Laboratory data

Task: give the experimental result for TbMn2O5.
Answer: ferroelectric Curie temperature 38 K

Task: give the experimental result for Bi0.2Pb0.8Fe0.2Zr0.8O3 (morphotropic phase boundary, composition approximate).
Answer: ferroelectric Curie temperature 423 K